Laboratory data

Mg0.25Mn0.75Fe2O4 (Fd-3m, spinel) by measurement -> unit cell a = 8.485 Å
YBa2Cu3O7 (nominal O7) by measurement -> unit cell a = 3.827 Å
Y3Co0.60Fe3.80Si0.60O12 (Ia-3d, garnet) by measurement -> unit cell a = 12.333 Å
Dy (P63/mmc, hcp, 298 K) by measurement -> unit cell a = 3.59 Å, c = 5.65 Å